{"formula": "Mn2O3 (298 K)", "source": "experimental", "formation enthalpy [kJ/mol]": -960.5}
{"formula": "S (monoclinic, relative to rhombic sulfur, 298 K)", "source": "experimental", "formation enthalpy [kJ/mol]": 0.36}
{"formula": "NiSi2", "source": "experimental", "formation enthalpy [kJ/mol]": -87}
{"formula": "Al3Ni (ε)", "source": "experimental", "formation enthalpy [kJ/mol]": -150.7}
{"formula": "P (amorphous, red, 298 K)", "source": "experimental", "formation enthalpy [kJ/mol]": -7.5}
{"formula": "SmBr3 (298 K)", "source": "experimental", "formation enthalpy [kJ/mol]": -857.3}
{"formula": "CuO (rounded value given as exercise data, 298 K)", "source": "experimental", "formation enthalpy [kJ/mol]": -155}
{"formula": "Ni3Si2 (298 K)", "source": "experimental", "formation enthalpy [kJ/mol]": -224}
{"formula": "Ti3O5 (alpha)", "source": "experimental", "formation enthalpy [kJ/mol]": -2459.4}
{"formula": "Fe2SiO4 (Mg2SiO4 type, 298 K)", "source": "experimental", "formation enthalpy [kJ/mol]": -1448}
{"formula": "As2O5 (298 K)", "source": "experimental", "formation enthalpy [kJ/mol]": -927.04}
{"formula": "Ti2O3 (298 K)", "source": "experimental", "formation enthalpy [kJ/mol]": -1520.9}
{"formula": "In2Te3", "source": "experimental", "formation enthalpy [kJ/mol]": -192}
{"formula": "Fe3O4 (Fd-3m, magnetite, 298 K)", "source": "experimental", "formation enthalpy [kJ/mol]": -1118}
{"formula": "Ti4O7 (298 K)", "source": "experimental", "formation enthalpy [kJ/mol]": -3389.6}
{"formula": "ZrI4 (298 K)", "source": "experimental", "formation enthalpy [kJ/mol]": -481.6}
{"formula": "WCl6", "source": "experimental", "formation enthalpy [kJ/mol]": -594.13}
{"formula": "ZrSiO4 (298 K)", "source": "experimental", "formation enthalpy [kJ/mol]": -2033.4}
{"formula": "Fe(OH)2 (hexagonal, 298 K)", "source": "experimental", "formation enthalpy [kJ/mol]": -568.2}
{"formula": "FeSe2 (derived from measured decomposition enthalpy at 857 K, 298.15 K)", "source": "experimental", "formation enthalpy [kJ/mol]": -108.7}
{"formula": "LiAlSi2O6 (β-spodumene)", "source": "experimental", "formation enthalpy [kJ/mol]": -3027}
{"formula": "HgO", "source": "experimental", "formation enthalpy [kJ/mol]": -90.1}
{"formula": "CeO2 (298.15 K)", "source": "experimental", "formation enthalpy [kJ/mol]": -1083}
{"formula": "FeSiO3 (298 K)", "source": "experimental", "formation enthalpy [kJ/mol]": -1195}